CoSb2 (incongruent, peritectic) by measurement -> melting point 1192 K
P4O10 (H-form, approximate, metastable, on rapid heating) by measurement -> melting point 700 K
Rh (Fm-3m, fcc) by measurement -> melting point 2239 K
S2Cl2 by measurement -> melting point 193 K
Sn (I41/amd, β (white tin), tetragonal) by measurement -> melting point 505 K
Kr (solid) by measurement -> melting point 116.1 K
Se by measurement -> melting point 494.15 K
HgIn2Te4 (defect chalcopyrite, structure assignment uncertain) by measurement -> melting point 980 K
MgBr2 by measurement -> melting point 984.15 K
H3PO3 by measurement -> melting point 347.55 K
In2S3 (β) by measurement -> melting point 1373 K
K2ZnSiO4 (cubic, incongruent) by measurement -> melting point 1570 K